Table 6. Bandgap of some solids
Material	$E_g$ (eV)
U3Au3Sn4	0
Sn2S3	1.1